In the laboratory, Ag (Fm-3m, fcc, printed as conductivity, 293 K) shows a resistivity of 1.59 μΩ cm.
In the laboratory, Cu0.99Pt0.01 (1 at.% impurity dissolved in Cu) shows a resistivity of 3.7 μΩ cm.
According to lab measurements, YBa2Cu3O6.9 (optimally doped, in CuO2 plane, just above superconducting transition, approximate, in the basal plane) has a resistivity of 80 μΩ cm.
According to lab measurements, Mo (polycrystal, soft-annealed, 1773 K) has a resistivity of 43 μΩ cm.